composition & method & band gap [eV] \\
\hline
TmSe0.32Te0.68 & experiment & 0.18 \\